Reported measurements

KBr (Fm-3m, (100) face, NaCl structure, along [110]) by measurement -> Knoop hardness 6.3 kgf/mm²